Measured properties

| formula | formation enthalpy [kcal/mol], lab-measured |
|---|---|
| TiO2 (rutile) | -218 |